Experimental results

| composition | Debye temperature [K], measured |
|---|---|
| Mo (average value) | 375 |
| CoO (Fm-3m, NaCl structure, from measured elastic constants, elastic) | 514 |
| Au (from specific heat at T near half the Debye temperature, calorimetric) | 180 |
| CdSiP2 (I-42d, chalcopyrite) | 282 |
| Nb75Ge25 (amorphous, calorimetric) | 222 |
| Zn3P2 (300 K) | 284 |
| As (Debye fit near T/theta = 0.3, calorimetric) | 275 |
| La2Te3 (I-43d, Th3P4-defect structure) | 190 |